Experimental results

formula	refractive index (measured)
Ni6Co2(CO3)(OH)16(H2O)4 (at 589 nm, comblainite, along c)	1.684
BaSi2O5 (at 589 nm, β-sanbornite, triclinic, greatest principal value)	1.624
KH2PO4 (at 1060 nm, in the basal plane, 293 K)	1.49
BeSeO4(H2O)4 (at 656 nm, orthorhombic, middle principal value)	1.4973
NaIO3 (Pnma, at 589 nm, orthorhombic, least principal value)	1.58
KFe(SO4)2(H2O)12 (at 589 nm, alum, relative to air, 280 to 284 K)	1.4817
YAlO3 (Pnma, at 589 nm, doped with about 1 at.% Nd, greatest principal value, 300 K)	1.954
ZnS (at 60 nm, cubic)	0.783
Y3Al5O12 (at 1064 nm, garnet, doped with 0.725 wt% Nd3+)	1.823
SiC (P63mc, 6H, visible range)	2.6
Yb0.08Y0.92Al3(BO3)4 (at 404.67 nm, 8 at.% Yb on Y site, in the basal plane)	1.8016
AlAs (near band gap, long-wavelength side, 300 K)	3.1
NH4H2PO4 (at 600 nm, in air, in the basal plane)	1.524
C (Fd-3m, polycrystal, at 10600 nm, diamond, CVD diamond)	2.38
AuInTe2 (amorphous, film, at 650 nm)	3.8
Ca4FeAl4(PO4)6(OH)4(H2O)12 (at 589 nm, kingsmountite, single value)	1.581
NaCl (at 10600 nm)	1.4907
BaTiO3 (at 589 nm, described as isotropic)	2.4
Ca2SiO4 (at 589 nm, monoclinic, greatest principal value)	1.735
Au (at 600 nm)	0.23
Al2O3 (ceramic, visible)	1.76
AgFe3(SO4)2(OH)6 (at 589 nm, argentojarosite, in the basal plane)	1.882
Be3Al2Si6O18 (at 589 nm, beryl, synthetic emerald, greatest principal value)	1.563
Sr0.25Ba0.75Nb2O6 (at 630 nm, in the basal plane, 298 K)	2.32
Na3AlF6 (film, at 193 nm, cryolite)	1.42
Sn (film, at 1500 nm, white tin, 293 K)	3.31
Fe2(SO4)3(H2O)10 (P-1, at 589 nm, quenstedtite, greatest principal value)	1.594
KNbO3 (at 600 nm)	2.2912
InP (at 221.4 nm, 300 K)	1.4536
KAl2(AlSi3O10)(OH)2 (at 589 nm, muscovite, natural pink muscovite, minor Fe, Mn, Li, Rb, F, greatest principal value)	1.592
P2O5 (at 589 nm, M form, along c)	1.471
H2(UO2)2(PO4)2(H2O)8 (at 589 nm, hydrogen-autunite, along c)	1.568